compound	bond length (experimental) [Å]
TaSe3 (TaSe3 type, monoclinic, for Se-Se)	2.5
TiSi2 (between adjacent layers, for Ti-Si)	2.5
Ge (Fd-3m, diamond, from lattice constant, for Ge-Ge, 298 K)	2.5
CuTe (vulcanite, shortest of two distances, for Cu-Te)	2.6
Cs3AlAs2 (P21/c, ring As, for Al-As)	2.4
OsB2 (for Os-B)	2.2
Y3Al5O12 (Al(2) site, for Al-O)	1.8
Ca2ZnSi2O7 (mean over SiO4 tetrahedra, for Si-O)	1.6
NaAl(SO4)2(H2O)12 (alum, water H2O(1), second H, riding-motion corrected, for O-H)	1
Rb2Pt(CN)4(H2O)1 (Pnna, intra-chain Pt-Pt stacking distance, for Pt-Pt)	3.7
Gd (shorter of two near-neighbour distances, for Gd-Gd)	3.6
Bi4Ge3O12 (I-43d, eulytine, for Ge-O)	1.7
BaFeSi4O10 (gillespite I, for Fe-O)	2
LaPt4Ge12 (Im-3, filled skutterudite, for Pt-Ge)	2.5
Ru (P63/mmc, hcp, for Ru-Ru, 298 K)	2.6
Ga4GeO8 (C2/m, α, shortest in GaO6 octahedron, for Ga-O)	1.9
CrF2 (equatorial, Jahn-Teller elongated octahedron, for Cr-F)	2
BaFe2P2 (I4/mmm, ThCr2Si2 type, for Fe-P)	2.3
MoCl3 (within Mo2 pairs, for Mo-Mo)	2.8
Dy2(SO4)3(H2O)8 (to O(2), one of eight Dy-O, for Dy-O)	2.3
IrSb2 (P21/c, arsenopyrite type, for Sb-Sb, 298 K)	2.8
K2Mn(SO4)2(H2O)4 (manganese-leonite, water H2O(1), first H, for O-H)	0.99
Bi1.8Ce0.2Mo3O12 (powder, ordered defect scheelite, Mo(3)-O(8) bond, for Mo-O)	1.9
HfSiO4 (I41/amd, hafnon, shorter of two Hf-O distances, for Hf-O)	2.1